- Ag (from temperature where cv = 2.856R, calorimetric): Debye temperature (measured) 215 K